CaS (cubic, 298 K) | experimental | formation enthalpy -473.2 kJ/mol
ZnTe | experimental | formation enthalpy -117.57 kJ/mol
MgGa2 (derived from measured fusion and liquid mixing enthalpies) | experimental | formation enthalpy -27.72 kJ/mol
CaH2 | experimental | formation enthalpy -186.19 kJ/mol
ZrN (cubic, 298 K) | experimental | formation enthalpy -368.2 kJ/mol
LiH (Fm-3m, NaCl type, 298 K) | experimental | formation enthalpy -91 kJ/mol
CoFe2O4 (cubic, 298 K) | experimental | formation enthalpy -1088.7 kJ/mol
PdBr2 | experimental | formation enthalpy -104 kJ/mol
AlAsO4 (298.15 K) | experimental | formation enthalpy -1431.1 kJ/mol
Mn2SiO4 (Pnma, olivine, 298.15 K) | experimental | formation enthalpy -1728.1 kJ/mol
CoS (298 K) | experimental | formation enthalpy -83 kJ/mol
CeO2 (298 K) | experimental | formation enthalpy -1090.4 kJ/mol
Mg2Pb (Fm-3m, fluorite, 298 K) | experimental | formation enthalpy -52.7 kJ/mol
Mo3Si (cubic) | experimental | formation enthalpy -116.4 kJ/mol
Ca6Si6O17(OH)2 (298 K) | experimental | formation enthalpy -10025 kJ/mol
CaSO4(H2O)2 (C2/c, gypsum, 298.15 K) | experimental | formation enthalpy -2025 kJ/mol